Reported measurements

compound	unit cell (experimental)
SnTe3O8 (cubic)	a = 11.12 Å